Experimental results

- K2CrF6 (cubic): unit cell (measured) a = 8.15 Å
- LaNbO4 (M (monoclinic)): unit cell (measured) a = 5.57 Å, b = 11.53 Å, c = 5.2 Å
- TbMg2 (P63/mmc, MgZn2 type (C14)): unit cell (measured) a = 6.09 Å, c = 9.81 Å
- K4Sn2Se6 (triclinic): unit cell (measured) c = 6.951 Å
- UGa3 (Pm-3m, AuCu3 type, given as U-U distance): unit cell (measured) a = 4.26 Å
- B4C (rhombohedral): unit cell (measured) c = 12.12 Å
- Fe2F5(H2O)2 (inverse weberite, 298 K): unit cell (measured) c = 6.652 Å
- Ca2SnS4 (orthorhombic): unit cell (measured) c = 6.51 Å
- Ca9Y(P0.6V0.4O4)7 (R-3c, powder, whitlockite-type): unit cell (measured) a = 10.607 Å, c = 37.465 Å
- BaSe (Fm-3m, NaCl (B1) type): unit cell (measured) a = 6.589 Å
- FeTa2O6 (P42/mnm, powder, trirutile): unit cell (measured) a = 4.749 Å, c = 9.192 Å
- CrO2 (δ tP6): unit cell (measured) a = 4.41 Å
- Ag2PbBi4Se8 (litochlebite, monoclinic): unit cell (measured) a = 13.182 Å, b = 4.184 Å, c = 15.299 Å
- CaCO3 (vaterite): unit cell (measured) a = 4.13 Å, b = 7.15 Å, c = 8.48 Å
- Mg1.8Fe0.4Sn0.8O4 (Fd-3m, spinel, quenched from 900 C): unit cell (measured) a = 8.582 Å
- ThNiIn (P-62m, Fe2P type, along a): unit cell (measured) a = 7.367 Å
- ZrO2 (Fm-3m, powder, cubic, in oxidized Zr(Cr0.4Fe0.6)2 powder, 298 K): unit cell (measured) a = 5.101 Å
- FeS (mackinawite): unit cell (measured) a = 3.675 Å, c = 5.03 Å
- AuTe2I (orthorhombic): unit cell (measured) a = 4.735 Å, b = 4.064 Å, c = 12.55 Å
- SiO2 (P6222, high quartz, high-temperature form): unit cell (measured) c = 5.45 Å
- Na0.55K4.21Ca1.49Ba0.43(H2O)22.74Si22.69Al9.31O64 (merlinoite (MER)): unit cell (measured) a = 14.116 Å, b = 14.229 Å, c = 9.946 Å
- Na6Ca2(Al6Si6O24)(SO4)2 (haüyne, 293 K): unit cell (measured) a = 9.116 Å
- Bi1.6Fe0.4Ti2O7 (Fd-3m, powder, pyrochlore): unit cell (measured) a = 10.333 Å
- Pb5S2I6 (monoclinic): unit cell (measured) a = 14.338 Å, b = 4.437 Å, c = 14.552 Å
- Pd2Sn (paolovite, Pbnm setting): unit cell (measured) a = 8.11 Å, b = 5.662 Å, c = 4.324 Å
- Pt (Fm-3m, fcc, 291 K): unit cell (measured) a = 3.915 Å
- In2Te3 (β, cubic, disordered): unit cell (measured) a = 6.16 Å
- Ga3O3N (cubic, synthesized at 5 GPa and 1700 C): unit cell (measured) a = 8.281 Å
- Ti3Co20B6 (Fm-3m, 298 K): unit cell (measured) a = 10.526 Å
- NiAl (β, cubic): unit cell (measured) a = 2.887 Å
- Al(OH)(UO2)3(OH)2(PO4)2(H2O)5.5 (mundite): unit cell (measured) a = 17.08 Å, b = 30.98 Å, c = 13.76 Å
- N2H4 (monoclinic, frozen solid): unit cell (measured) a = 4.53 Å, b = 5.78 Å, c = 3.56 Å